Reported measurements

compound & method & reflectance [%] \\
\hline
SrSO4 (at 22000 nm, celestine, along a) & experiment & 5.41 \\
GaAs (at 8266 nm) & experiment & 28 \\
Fe2O3 (R-3c, at 546 nm, hematite, in the basal plane) & experiment & 30 \\
MgZn2 (at 500 nm) & experiment & 85 \\
C (Fd-3m, at 700 nm, diamond, natural diamond) & experiment & 17.03 \\
Ag (at 4000 nm) & experiment & 98 \\
Pd2Sn (Pnma, at 420 nm, paolovite, R1 polarisation, natural mineral) & experiment & 44.4 \\
Sr (at 4000 nm, smooth surface, 298 K) & experiment & 90 \\
Cu9Ag5HgS8 (at 580 nm, balkanite, R1, polished section) & experiment & 32.8 \\
AgFe2S3 (Cmce, at 420 nm, sternbergite, R2, higher reflectance of anisotropic section) & experiment & 31 \\
PdCu3 (P4mm, at 589 nm, nielsenite) & experiment & 62.8 \\
BaTiO3 (at 350 nm, mainly polished surfaces, 298 K) & experiment & 26 \\
NiSb (P63/mmc, at 650 nm, breithauptite, in the basal plane) & experiment & 58 \\
SnO2 (P42/mnm, at 700 nm, cassiterite, minimum) & experiment & 11 \\
Ge (at 568 nm, etched surface, near-normal incidence, 300 K) & experiment & 50.2 \\
Fe (Im-3m, at 1000 nm, alpha, bcc) & experiment & 65 \\
Cd (at 554 nm) & experiment & 73 \\
Ir (at 579 nm, specular) & experiment & 75 \\
PbS (galena, visible light, rounded comparison standard) & experiment & 43 \\
Cd (at 600 nm, polished surface, 293 K) & experiment & 76.5 \\
Al (film, at 5000 nm, evaporated) & experiment & 97.7 \\
Ni9BiTeS8 (P4/mmm, at 470 nm, tellurohauchecornite, R1, lower value of anisotropic polished section) & experiment & 41.2 \\
NaCl (at 206.6 nm) & experiment & 7.4 \\
MnO (at 580 nm, manganosite) & experiment & 13.9 \\